Measured properties

In the laboratory, Hg0.8Tl0.2Ba2Ca3Cu4O10.314 (ceramic, onset, as sintered) shows a superconducting temperature of 98 K.

According to lab measurements, Cr78Rh22 (Pm-3n, A15) has a superconducting temperature of 0.07 K.

In the laboratory, N0.88Nb0.256Ti0.744 shows a superconducting temperature of 14.72 K.

In the laboratory, LaPb3 (Pm-3m, Cu3Au type) shows a superconducting temperature of 4.05 K.

In the laboratory, SmMo6S8 (Chevrel phase) shows a superconducting temperature of 2.9 K.

According to lab measurements, MgB2 (polycrystal, precursor powder ball-milled 120 h, low-purity boron, minor MgO and strained lattice) has a superconducting temperature of 34 K.

According to lab measurements, Ca3Co4Sn13 (cP40) has a superconducting temperature of 5.9 K.

In the laboratory, Bi2Sr2CaCu2O8 (optimally doped with excess oxygen) shows a superconducting temperature of 86 K.

In the laboratory, Bi2Sr2CaCu2O8 (Bi2212, underdoped) shows a superconducting temperature of 67 K.

According to lab measurements, YbBa2Cu3O7 (approximate) has a superconducting temperature of 90 K.

In the laboratory, Os2Lu shows a superconducting temperature of 3.49 K.

According to lab measurements, NbN0.961 (49 at.% N, nitrided wire) has a superconducting temperature of 15.63 K.

In the laboratory, La1.89Ce0.11CuO4 (film, zero resistance, film on LaAlO3 with 20 nm BaTiO3 buffer) shows a superconducting temperature of 15 K.

In the laboratory, TlBa2CaCu2O7 (tetragonal, slight oxygen excess) shows a superconducting temperature of 103 K.

In the laboratory, La0.5Th0.5NiC2 (CeNiC2 type) shows a superconducting temperature of 7.9 K.

According to lab measurements, NbC0.83 (Fm-3m, B1, disordered carbon vacancies) has a superconducting temperature of 2.1 K.

In the laboratory, Bi2Sr1.6La0.4CuO6 (optimally doped, p about 0.16) shows a superconducting temperature of 30 K.

According to lab measurements, Na0.31K0.05(H2O)1.33CoO2 (fully hydrated, onset, water content about 1.33) has a superconducting temperature of 4.5 K.

According to lab measurements, YBa2Cu3O7 (orthorhombic) has a superconducting temperature of 91 K.

In the laboratory, CuBa2Ca3Cu4O10 (Cu-1234) shows a superconducting temperature of 118 K.

According to lab measurements, Al0.24V0.76 (Pm-3n, A15) has a superconducting temperature of 11.15 K.

In the laboratory, Y0.8Ca0.2Ba2Cu2.85Ni0.15O7 (ceramic, nominal composition, oxygen content 7-delta) shows a superconducting temperature of 75.8 K.

According to lab measurements, Tl2Ba2Ca2Cu3O10 (highest reported) has a superconducting temperature of 125 K.

According to lab measurements, LaRhSi2 (CeNiSi2 type) has a superconducting temperature of 3.42 K.